| compound | density [g/cm³], measured |
|---|---|
| ZrC0.682 (ceramic, theoretical density, fully dense) | 6.37 |
| NaCa2Si3O8(OH) (pectolite, specific gravity) | 2.86 |
| HgIn2Te4 (defect chalcopyrite structure uncertain) | 6.3 |
| (H3O)Mg(H2O)2(BP2O8)(H2O) (hexagonal, calculated from X-ray cell) | 2.439 |